Laboratory data

formula, source, reflectance [%]
"As (at 600 nm, native arsenic, mean over natural sample, unpolarised light)", measured, 43.2
"TiVO3(OH) (P21/c, at 589 nm, tivanite)", measured, 17.7
"Ag (at 500 nm, mainly polished surfaces, 298 K)", measured, 91
"CuFe2S3 (Pnma, at 400 nm, cubanite, R2, polished section)", measured, 23.8
"CuFeS2 (at 546 nm, chalcopyrite, in air)", measured, 45.8
Au (at 580 nm), measured, 82.7
"PbTe (Fm-3m, at 400 nm, altaite)", measured, 65.1
"Rh (polycrystal, at 1000 nm, fcc, polished)", measured, 82.9
W (at 1600 nm), measured, 78
Cu2S (chalcocite), measured, 32
"As4S (at 580 nm, duranusite, R1, lower of two polarisations)", measured, 29.6
"Pb9Sb8S21 (C2/c, at 400 nm, R1 polarisation)", measured, 39.2
"W (at 579 nm, computed from measured optical constants)", measured, 48.6
"Pd (at 10000 nm, polished, near-normal incidence)", measured, 96.5
"CaWO4 (I41/a, at 589 nm, scheelite, in the basal plane)", measured, 9.9
"CaWO4 (I41/a, at 625 nm, scheelite, unpolarised, mean over many measurements of natural mineral)", measured, 11.4